According to lab measurements, LaNi5 (P6/mmm, CaCu5 type, X-ray density from lattice constants) has a density of 8.3 g/cm³.